Al2Ca3(SiO4)3 (grossularite) by measurement -> unit cell a = 11.87 Å
CaWO4 (I41/a, powder, scheelite, 620 K) by measurement -> unit cell a = 5.259 Å, c = 11.434 Å